Laboratory data

[experimental] Rb (Im-3m, bcc): unit cell = a = 5.585 Å
[experimental] Fe3Sn (P63/mmc, Ni3Sn type (D0_19)): unit cell = a = 5.458 Å, c = 4.361 Å
[experimental] Nd1.1217Fe4B4 (298 K): unit cell = a = 7.123 Å
[experimental] K(UO2)(VO4) (synthetic, anhydrous): unit cell = a = 6.59 Å, b = 8.4 Å, c = 10.43 Å
[experimental] Cr2As (tetragonal): unit cell = a = 3.61 Å, c = 6.33 Å
[experimental] TiO2 (tetragonal): unit cell = a = 4.6 Å, c = 2.96 Å
[experimental] Cs2Mn3S4 (Cs2Mn3S4 type): unit cell = a = 5.92 Å, b = 11.47 Å, c = 14.16 Å
[experimental] AsH3 (Fm-3m, cubic): unit cell = a = 6.4 Å
[experimental] K2CeO3 (hexagonal cell, symmetry listed as hexagonal (monoclinic)): unit cell = a = 3.59 Å, c = 18.68 Å
[experimental] Mn2Sb (P4/nmm, Cu2Sb type): unit cell = a = 4.08 Å, c = 6.56 Å
[experimental] BaMo0.5Co0.5O3 (perovskite, cubic or pseudocubic cell): unit cell = a = 4.043 Å
[experimental] Ca2AlFeO5 (brownmillerite): unit cell = a = 5.57 Å, b = 14.52 Å, c = 5.35 Å
[experimental] BaZnO2 (P3121, hexagonal, distorted low-quartz type): unit cell = a = 5.886 Å
[experimental] Sm (α, hexagonal axes, 298 K): unit cell = a = 3.621 Å, c = 26.25 Å
[experimental] Ag2CrO4 (hexagonal, high-temperature phase): unit cell = a = 9.92 Å, c = 19.76 Å
[experimental] SnS (orthorhombic): unit cell = a = 11.143 Å, b = 3.971 Å, c = 4.336 Å
[experimental] Cu1.12S (yarrowite): unit cell = a = 3.8 Å, c = 67.26 Å
[experimental] PbSnS2 (orthorhombic): unit cell = a = 4.082 Å, b = 4.27 Å, c = 11.417 Å
[experimental] MnO2 (P63/mmc, ε): unit cell = a = 2.8 Å, c = 4.45 Å
[experimental] Rb0.61Mn(Fe(CN)6)0.87(H2O)1.7 (Fm-3m, cubic, 93.1 K): unit cell = a = 10.535 Å
[experimental] BaNiNd2O5: unit cell = a = 3.829 Å, b = 5.932 Å, c = 11.649 Å
[experimental] KAlSiO4 (kaliophilite (synthetic, hexagonal), 298 K): unit cell = a = 5.18 Å, c = 8.559 Å
[experimental] SnSb2Te4 (hexagonal, tetradymite-like layered): unit cell = a = 4.296 Å, c = 41.542 Å
[experimental] Sn2P2S6 (ferroelectric, monoclinic Pn, Pn cell setting, 298 K): unit cell = a = 9.375 Å, b = 7.488 Å, c = 6.513 Å